{"formula": "TiC (face-centred cubic)", "source": "lab-measured", "thermal conductivity [W/(cm K)]": 0.17}
{"formula": "Si3N4 (ceramic, β, hot-pressed, 298 K)", "source": "lab-measured", "thermal conductivity [W/(cm K)]": 0.3}
{"formula": "LaS (Fm-3m, ceramic, NaCl type, pressed and sintered powder, 453 K)", "source": "lab-measured", "thermal conductivity [W/(cm K)]": 0.3}
{"formula": "BeO (hexagonal)", "source": "lab-measured", "thermal conductivity [W/(cm K)]": 2.3}